{"formula": "Hg2I2 (tetragonal, Hill average from single-crystal constants, 298 K)", "source": "experimental", "shear modulus [GPa]": 5.74}
{"formula": "RbMnF3 (Pm-3m, cubic perovskite, Hill average of measured single-crystal elastic constants, 300 K)", "source": "experimental", "shear modulus [GPa]": 34.1}
{"formula": "HfC (cubic)", "source": "experimental", "shear modulus [GPa]": 179}
{"formula": "Be", "source": "experimental", "shear modulus [GPa]": 143}
{"formula": "Fe", "source": "experimental", "shear modulus [GPa]": 77.2}
{"formula": "Cu (polycrystal, 293 K)", "source": "experimental", "shear modulus [GPa]": 48.34}
{"formula": "Pb (representative value)", "source": "experimental", "shear modulus [GPa]": 5}
{"formula": "Fe2SiO4 (Pnma, fayalite, Hashin-Shtrikman average of single-crystal moduli, 500 K)", "source": "experimental", "shear modulus [GPa]": 48.6}
{"formula": "Be (low reliability, 293 K)", "source": "experimental", "shear modulus [GPa]": 141}
{"formula": "CsF (Fm-3m, polycrystal, NaCl structure, Voigt-Reuss-Hill average of single-crystal constants, 298 K)", "source": "experimental", "shear modulus [GPa]": 9.61}
{"formula": "Al2O3 (polycrystal, trigonal, isotropic average from single-crystal data, 293 K)", "source": "experimental", "shear modulus [GPa]": 163}
{"formula": "B4C (300 K)", "source": "experimental", "shear modulus [GPa]": 190}